Experimental results

compound	unit cell (experimental)
SmGaO3 (orthorhombic)	a = 5.369 Å, b = 5.52 Å, c = 7.65 Å